Task: give the experimental result for Tl4SnS4 (monoclinic).
Answer: unit cell b = 8.246 Å

Task: give the experimental result for EuEr2S4 (CaFe2O4 type).
Answer: unit cell a = 11.874 Å

Q: What unit cell has been measured for VO2 (P42/mnm, rutile, high-temperature phase, above 68 C)?
A: a = 4.55 Å, c = 2.86 Å.

Q: What unit cell has been measured for Ce5Ga3 (I4/mcm, W5Si3 type)?
A: a = 12.44 Å, c = 5.571 Å.

Task: give the experimental result for Pu (δ', body-centered tetragonal, 738 K).
Answer: unit cell a = 3.34 Å, c = 4.44 Å

Q: What unit cell has been measured for HgSe (F-43m, zinc blende)?
A: a = 6.074 Å.

Q: What unit cell has been measured for Ar (β, hP2, below 83.8 K)?
A: a = 3.76 Å, c = 6.141 Å.

Q: What unit cell has been measured for Nb0.527N0.473 (γ)?
A: a = 2.958 Å, c = 2.779 Å.

Q: What unit cell has been measured for Ti3Ga (P63/mmc, Ni3Sn type)?
A: a = 5.75 Å.

Q: What unit cell has been measured for Ir (Fm-3m, fcc, synthetic)?
A: a = 3.839 Å.

Q: What unit cell has been measured for Li2B4O7?
A: a = 9.475 Å, c = 10.283 Å.

Task: give the experimental result for BaCdCrF7 (BaMnGaF7 type).
Answer: unit cell a = 13.908 Å, b = 5.362 Å, c = 14.982 Å

Q: What unit cell has been measured for PdGe (orthorhombic)?
A: a = 6.258 Å, b = 5.78 Å, c = 3.48 Å.

Task: give the experimental result for NaCoSO4F(H2O)2 (monoclinic).
Answer: unit cell a = 5.734 Å, b = 7.315 Å, c = 7.186 Å

Task: give the experimental result for CdS (P63mc, wurtzite, table headed low temperature).
Answer: unit cell a = 4.139 Å

Task: give the experimental result for SrGe (CrB type).
Answer: unit cell a = 4.82 Å, b = 11.39 Å, c = 4.167 Å

Q: What unit cell has been measured for ThSi (USi type)?
A: a = 5.89 Å, b = 7.88 Å, c = 4.15 Å.

Task: give the experimental result for Ni2P2O7 (α, 803 K).
Answer: unit cell a = 13.118 Å, b = 8.285 Å, c = 8.97 Å

Q: What unit cell has been measured for Ca3SnCo(GeO4)3 (Ia-3d, garnet)?
A: a = 12.47 Å.

Task: give the experimental result for Pb(UO2)2(PO4)2(H2O)4 (przhevalskite).
Answer: unit cell a = 7.24 Å, c = 18.22 Å

Q: What unit cell has been measured for TlReO4 (I41/a, scheelite, above 123 C)?
A: a = 5.761 Å, c = 13.33 Å.

Q: What unit cell has been measured for LaRhO3 (orthorhombic, Pnma setting)?
A: a = 5.7 Å, b = 7.897 Å, c = 5.524 Å.

Task: give the experimental result for GdNi9In2 (P4/mbm, YNi9In2 type).
Answer: unit cell a = 8.232 Å, c = 4.834 Å

Task: give the experimental result for SnAs (Fm-3m, B1).
Answer: unit cell a = 5.716 Å